Reported measurements

Na3Al0.5V0.5P3O9N (cubic) by measurement -> unit cell a = 9.33 Å
Sr (Im-3m, bcc, high-temperature phase, above 557 C) by measurement -> unit cell a = 4.84 Å
TiN by measurement -> unit cell a = 4.24 Å
ZnMoTeO6 (orthorhombic) by measurement -> unit cell b = 5.044 Å
Ca4Al2O6Fe2P2 (42622 type) by measurement -> unit cell a = 3.693 Å, c = 14.927 Å
Cu2Mn0.68Co0.32GeS4 (orthorhombic) by measurement -> unit cell a = 7.577 Å, b = 6.509 Å, c = 6.233 Å
KPr(SeO4)2 by measurement -> unit cell a = 8.823 Å, b = 7.371 Å, c = 11.139 Å
HfSe2 (P-3m1) by measurement -> unit cell a = 3.747 Å
RbCrF5 (hexagonal) by measurement -> unit cell a = 6.985 Å, c = 12.12 Å
YTa0.95Nb0.05O4 (powder, M' (monoclinic), Eu-activated phosphor, Li2SO4 flux) by measurement -> unit cell a = 5.304 Å, b = 5.454 Å, c = 5.116 Å
CdS (α (hexagonal)) by measurement -> unit cell a = 4.135 Å, c = 6.749 Å
HoCo0.6Ni0.4 (I41/amd, MoB type) by measurement -> unit cell a = 3.897 Å, c = 20.7 Å
Fe2Al9Si4O22(OH)2 (staurolite, monoclinic) by measurement -> unit cell a = 7.9 Å, b = 16.65 Å, c = 5.63 Å
CdS (300 K) by measurement -> unit cell a = 4.135 Å
Sn (Fd-3m, α, gray, diamond cubic, 291 K) by measurement -> unit cell a = 6.47 Å
Sr (P63/mmc, hcp, phase possibly stabilised by impurities, 498 K) by measurement -> unit cell a = 4.28 Å, c = 7.05 Å
SrAl1.2HoSi2.8O1.2N5.8 (hexagonal) by measurement -> unit cell a = 6.064 Å, c = 9.858 Å
Na5Ti3F14 (P42/n, chiolite type, tetragonal, 298 K) by measurement -> unit cell a = 7.497 Å, c = 10.287 Å
Fe2.95Sn0.05O4 (powder) by measurement -> unit cell a = 8.411 Å
Li15Ge4 (I-43d, Cu15Si4 type (D8_6)) by measurement -> unit cell a = 10.78 Å
Ag2MoO4 (cubic) by measurement -> unit cell a = 9.279 Å
ZrB (fcc) by measurement -> unit cell a = 4.66 Å
CoCO3 (rhombohedral, hexagonal axes) by measurement -> unit cell a = 4.66 Å, c = 14.96 Å
FeSe2 (marcasite type) by measurement -> unit cell a = 4.8 Å, b = 5.771 Å, c = 3.585 Å